| formula | refractive index, lab-measured |
|---|---|
| Y2O3 (at 589 nm) | 1.9 |
| MgCr2O4 (at 589 nm, picrochromite, cubic) | 2 |
| NaCa3(UO2)(CO3)3(SO4)F(H2O)10 (at 589 nm, least principal value) | 1.5 |
| Cs4CdCl6 (at 589 nm, middle principal value) | 1.7 |
| Na4Al3Si9O24Cl (at 589 nm, marialite (scapolite type), along c) | 1.5 |
| Na22K(SO4)9(CO3)2Cl (at 589 nm, hanksite, least principal value) | 1.5 |
| Mg0.3Fe0.7SiO3 (at 589 nm, clinopyroxene (clinoenstatite-clinoferrosilite series), greatest principal value) | 1.8 |
| CaCO3 (R-3c, at 1000 nm, calcite, along c) | 1.5 |